Measured properties

compound	bond length (experimental) [Å]
CsIO3 (perovskite, for Cs-O)	3.3
KCl (Fm-3m, NaCl structure, half the experimental lattice constant, for K-Cl)	3.15